- Fe (Fm-3m, γ, average of literature values, for O): activation energy of diffusion (measured) 168.5 kJ/mol
- Ni (polycrystal, for Ni, 1040 to 1404 K): activation energy of diffusion (measured) 284.7 kJ/mol